Experimental results

Q: What bond length has been measured for CeB6 (for Ce-B, 165 K)?
A: 3.044 Å.